Laboratory data

compound & method & superconducting temperature [K] \\
\hline
SnMo6S8 (Chevrel phase) & experiment & 13 \\